{"formula": "Lu2SiO5 (Ce-activated, 298 K)", "source": "experimental", "refractive index": 1.8}
{"formula": "Al2SiO4F2 (at 486 nm, topaz, natural crystal, middle principal value)", "source": "experimental", "refractive index": 1.6}
{"formula": "SiO2 (amorphous, at 193.5 nm, fused quartz)", "source": "experimental", "refractive index": 1.6}
{"formula": "NaClO3", "source": "experimental", "refractive index": 1.5}
{"formula": "NH4H2PO4 (at 1000 nm, tetragonal, in the basal plane)", "source": "experimental", "refractive index": 1.5}
{"formula": "CaNi(CN)4(H2O)5 (at 589 nm, greatest principal value)", "source": "experimental", "refractive index": 1.6}
{"formula": "Ca3Fe4(OH)6(H2O)3(AsO4)4 (at 589 nm, arseniosiderite, least principal value)", "source": "experimental", "refractive index": 1.8}
{"formula": "ZnO (film, at 632 nm)", "source": "experimental", "refractive index": 2}
{"formula": "Li1.9Al10.7O17 (R-3m, film, β''-Al2O3 type, single-crystal film, in the basal plane)", "source": "experimental", "refractive index": 1.7}
{"formula": "ZnTe (F-43m, zincblende)", "source": "experimental", "refractive index": 3.1}
{"formula": "GaAs", "source": "experimental", "refractive index": 3.4}
{"formula": "SiO2 (amorphous, at 9524 nm, vitreous silica, at 1050 cm-1, peak of n in Si-O-Si stretch band)", "source": "experimental", "refractive index": 3}